Experimental results

Q: What magnetic order has been measured for CrCl3 (hexagonal)?
A: antiferromagnetic.

Q: What magnetic order has been measured for YbMnO3 (orthorhombic perovskite, E-type)?
A: antiferromagnetic.